Values from experiment

Measurements on KFe3(SO4)2(OH)6 (powder, jarosite, K-rich natural mineral, Aso mine, for Fe, 193 K) yield a quadrupole splitting of 1.26 mm/s.
By experiment, one obtains for FeSb2 (Pnnm, löllingite, for Fe) a quadrupole splitting of 1.281 mm/s.
Measurements on Fe10.2N (austenite, Fe site with one nearest N atom, for Fe) yield a quadrupole splitting of 0.25 mm/s.
Measurements on Pr13.5Fe44.5B42 (for Fe, 4.2 K) yield a quadrupole splitting of 0.55 mm/s.
By experiment, one obtains for FeOOH (β, doublet with 61.4% of area, for Fe, 298 K) a quadrupole splitting of 0.53 mm/s.
By experiment, one obtains for Zr0.60Cu0.325Fe0.075 (amorphous, for Fe) a quadrupole splitting of 0.582 mm/s.
Measurements on Fe0.93O (wüstite, first of two doublets, for Fe, 297 K) yield a quadrupole splitting of 0.46 mm/s.
Measurements on YFeO3 (for Fe, 293 K) yield a quadrupole splitting of 0.04 mm/s.